Reported measurements

[measured] LiFePO4 (Pnma, powder, olivine, 2p3/2, carbon-coated, 1.2577% Al impurity, for P): core-level binding energy = 133.38 eV
[measured] Pr2O3 (4s, for Pr): core-level binding energy = 305 eV
[measured] YBa2Cu3O7 (film, Ba 3d5/2, cuprate component, for Ba): core-level binding energy = 777.6 eV
[measured] SrMnO3 (P63/mmc, powder, hexagonal, 2p1/2, Mn3+ component, for Mn): core-level binding energy = 652.8 eV
[measured] SnO2 (film, 3d3/2, for Sn): core-level binding energy = 495.28 eV
[measured] Ir (4d5/2, for Ir): core-level binding energy = 296 eV
[measured] C3N4 (powder, graphitic, 1s, N-C=N carbon, for C): core-level binding energy = 287.98 eV
[measured] BaTi0.96Fe0.04O3 (P4mm, ceramic, tetragonal perovskite, 1s, for O): core-level binding energy = 529.73 eV
[measured] Si (2p, for Si): core-level binding energy = 99.6 eV
[measured] Al2O3 (film, 2p, in mixed corrosion layer on steel, for Al, 298 K): core-level binding energy = 74.7 eV
[measured] CaZrO3 (2p1/2, C1s at 285.0 eV, for Ca): core-level binding energy = 350.3 eV
[measured] U (5p1/2, for U): core-level binding energy = 257 eV
[measured] Au (4f7/2, relative to Fermi level, for Au): core-level binding energy = 83.98 eV
[measured] Cr (3p, for Cr): core-level binding energy = 42.3 eV
[measured] PdO (3d5/2, for Pd): core-level binding energy = 336.3 eV
[measured] MoO3 (film, orthorhombic, 3d5/2, C 1s at 285.0 eV, for Mo): core-level binding energy = 233.4 eV
[measured] FeAl2O4 (O 1s, for O): core-level binding energy = 531.7 eV
[measured] Co(OH)2 (2p1/2, for Co): core-level binding energy = 797 eV
[measured] Zn (2s1/2, for Zn): core-level binding energy = 1194 eV
[measured] TiO2 (film, O 1s, C 1s at 284.8 eV, fibrous layer on Ti, for O): core-level binding energy = 529.8 eV
[measured] As (3d5/2, for As): core-level binding energy = 41.65 eV
[measured] V (3s, for V): core-level binding energy = 66.4 eV
[measured] Cr(OH)3 (film, 2p3/2, in passive film on Ni superalloy, for Cr): core-level binding energy = 577.9 eV
[measured] Li2CO3 (C 1s, for C): core-level binding energy = 289.9 eV